Laboratory data

composition & method & effective paramagnetic moment [μB] \\
\hline
Rh2MnSn (Fm-3m, L2_1, per formula unit, one Mn, for Mn) & experiment & 4.19 \\
HoCo2Ge2 (I4/mmm, for Ho) & experiment & 10.38 \\
Eu2(SO4)3(H2O)8 (from room-temperature susceptibility, Curie law without Weiss constant, for Eu, 298 K) & experiment & 3.12 \\
Y2Co7B3 (for Co) & experiment & 2.1 \\
PuP (Fm-3m, NaCl type, for Pu) & experiment & 1.06 \\
NaO3 (per O3- radical anion, 250 K) & experiment & 1.45 \\
MnSb (P63/mmc, NiAs type, earlier measurement, for Mn) & experiment & 4.1 \\
Yb2Pd3Ge5 (Ibam, polycrystal, U2Co3Si5 type, at 6 T, nearly divalent Yb, possible Yb3+ impurity contribution, for Yb) & experiment & 0.87 \\
Cs2CoCl4 (for Co) & experiment & 4.59 \\
Nb50Ni45Fe5 (amorphous, for Fe) & experiment & 1.7 \\
KCrF3 (tetragonal distorted perovskite, Curie law above 90 K, for Cr) & experiment & 4.93 \\
K3CoF6 (high-spin Co(III), for Co) & experiment & 5.63 \\
K3MoCl6(KCl)4(H2O)6 (for Mo) & experiment & 3.2 \\
FeS (for Fe) & experiment & 5.5 \\
PrP (Fm-3m, NaCl type, for Pr) & experiment & 3.77 \\
EuO (from Curie constant, for Eu) & experiment & 7.94 \\
Na3MnF6 (for Mn, 298 K) & experiment & 4.9 \\
Fe0.1Au0.9 (approximate value, solid solution, for Fe) & experiment & 5 \\
MnWO4 (P2/c, monoclinic, for Mn) & experiment & 5.83 \\
TmNiAl (Fe2P type, for Tm) & experiment & 7.8 \\
GdPtSn (Fe2P type, for Gd) & experiment & 8.09 \\
Dy3Al2 (polycrystal, for Dy) & experiment & 11.2 \\
Cr2O3 (R-3c, α, corundum, for Cr) & experiment & 3.73 \\
FeO(OH) (lepidocrocite, single-temperature value near room temperature, lowered by antiferromagnetic coupling, for Fe) & experiment & 3.01 \\